Experimental results

## CePd2Si (Pnma, polycrystal, Fe3C type, noncollinear, with antiferromagnetic component along c)
Lab-measured results
Curie temperature: 2.3 K

## Mn5Ge3
Lab-measured results
Curie temperature: 298 K

## Mn5Ge3 (P63/mcm, D8_8 hexagonal)
Lab-measured results
Curie temperature: 300 K

## Fe (film, 2 monolayers average on W(001), with islands)
Lab-measured results
Curie temperature: 200 K

## HoP (Fm-3m, rock salt)
Lab-measured results
Curie temperature: 5.5 K

## CrBr3 (hexagonal)
Lab-measured results
Curie temperature: 32.55 K

## NiMnSb (F-43m, C1b)
Lab-measured results
Curie temperature: 728 K

## TlNiF3
Lab-measured results
Curie temperature: 129 K

## Fe0.5Ni0.5
Lab-measured results
Curie temperature: 770 K

## LiTbF4
Lab-measured results
Curie temperature: 2.885 K

## DyCo2Fe2B
Lab-measured results
Curie temperature: 663 K

## Tb0.9Ho0.1 (helical to ferromagnetic transition)
Lab-measured results
Curie temperature: 195 K

## La0.603Pr0.067Pb0.33MnO3
Lab-measured results
Curie temperature: 353 K

## Ba2Co2Fe12O22 (R-3m, Y-type hexaferrite)
Lab-measured results
Curie temperature: 610 K

## Fe0.5Co0.5Si (P213, B20, helimagnetic ground state)
Lab-measured results
Curie temperature: 35 K

## Mn1.75Zn0.25SnO4 (Fd-3m, spinel, average Mn valence 2.1)
Lab-measured results
Curie temperature: 48 K

## PrMg2 (Fd-3m, C15 Laves phase)
Lab-measured results
Curie temperature: 9.6 K

## Mn5Ge3 (P63/mcm, film, D8_8, epitaxial on Ge(111))
Lab-measured results
Curie temperature: 297 K

## La0.85Sr0.15MnO3 (perovskite)
Lab-measured results
Curie temperature: 238 K

## Ti0.214Co0.786 (TiCo3, nonstoichiometric TiCo3, annealed at 1000 C)
Lab-measured results
Curie temperature: 38 K

## Gd0.54Er0.46NiAl (upper of several magnetic transitions)
Lab-measured results
Curie temperature: 37 K

## MnBi (P63/mmc, NiAs type)
Lab-measured results
Curie temperature: 633 K

## CeAuGe
Lab-measured results
Curie temperature: 10.9 K

## Cr3SeTe3 (ceramic)
Lab-measured results
Curie temperature: 214 K

## Co1.8Mn1.2O4
Lab-measured results
Curie temperature: 191 K

## Pd0.9445Ni0.0555
Lab-measured results
Curie temperature: 88 K

## CuFe2O4 (inverse spinel)
Lab-measured results
Curie temperature: 726 K

## NiMnF6 (ordered VF3 type)
Lab-measured results
Curie temperature: 39 K

## BaNi2Fe16O27 (P63/mmc, W-type hexaferrite)
Lab-measured results
Curie temperature: 793 K

## GdFe10Mo2 (I4/mmm, ThMn12 type)
Lab-measured results
Curie temperature: 400 K

## Ni87.0Co0.5Al12.5 (polycrystal)
Lab-measured results
Curie temperature: 295 K

## Gd2Fe14BH2.5
Lab-measured results
Curie temperature: 737 K